Values from experiment

- Ta (enthalpy of atomisation at 298 K, 298 K): cohesive energy (lab-measured) 786.6 kJ/mol
- Gd (atomisation enthalpy): cohesive energy (lab-measured) 397.5 kJ/mol